compound	heat of fusion (measured) [kJ/mol]
Rb (Im-3m, bcc)	2.2
CaMgSi2O6 (diopside)	137
Nd	7.1
Sb (grey)	19